Laboratory data

## MgTe (hexagonal)
Measured results
density: 3.86 g/cm³